Reported measurements

LaMo6S8 (Chevrel) by measurement -> superconducting temperature 6.6 K
Ti0.6V0.4 by measurement -> superconducting temperature 7 K
Ti0.405Zr0.595 (P63/mmc, α (hcp)) by measurement -> superconducting temperature 1.08 K
YBa2(Cu0.91Fe0.09)3O7.1 (measured at 5 Oe) by measurement -> superconducting temperature 70 K
Bi2Sr2CaCu2O8 (film, Bi-2212, zero resistance) by measurement -> superconducting temperature 72 K
In3Lu (Pm-3m, AuCu3 type) by measurement -> superconducting temperature 0.2 K
YC2 (I4/mmm, polycrystal, CaC2 type (C11a), body-centred tetragonal, arc-melted) by measurement -> superconducting temperature 3.88 K
CuSe2 by measurement -> superconducting temperature 2.43 K
Bi2Sr2Ca2Cu3O10 (polycrystal, Bi-2223, filaments in multifilamentary tape) by measurement -> superconducting temperature 110 K
Nb6Sn5 (Sn5Ti6 type) by measurement -> superconducting temperature 2.8 K
V3Si (wire core in vanadium sheath, annealed 900 C 20 h) by measurement -> superconducting temperature 16.9 K
La1.85Ba0.15CuO4 (onset, nominal oxygen content) by measurement -> superconducting temperature 33 K
CsGd2Fe4As4O2 (I4/mmm, 12442 type, maximum Tc) by measurement -> superconducting temperature 33 K
Sc5Co4Si10 (tP38 (Sc5Co4Si10 type)) by measurement -> superconducting temperature 5 K
B0.0053C0.9947 (film, diamond, zero resistance, boron-doped 0.53%, (111)-oriented) by measurement -> superconducting temperature 4.2 K
ZrB12 (cubic dodecaboride) by measurement -> superconducting temperature 5.85 K